Laboratory data

- SiO2 (amorphous): Knoop hardness (experimental) 580 kgf/mm²
- As50S20Se30 (amorphous): Knoop hardness (experimental) 121 kgf/mm²
- Al2O3 (sapphire): Knoop hardness (experimental) 2800 kgf/mm²
- SiO2 (quartz): Knoop hardness (experimental) 830 kgf/mm²
- Al (Fm-3m, (111) face, fcc, along [1-10]): Knoop hardness (experimental) 18 kgf/mm²
- LiYF4 (Nd-doped): Knoop hardness (experimental) 300 kgf/mm²
- Cr7C3 (micro-constituent in alloy cast iron): Knoop hardness (experimental) 1735 kgf/mm²
- Mo2C ((0001) face, 500 g load, average of orientations, 298 K): Knoop hardness (experimental) 1360 kgf/mm²